Laboratory data

[lab-measured] KCl: band gap = 8.4 eV
[lab-measured] Bi2Te3 (R-3m, trigonal): band gap = 0.1 eV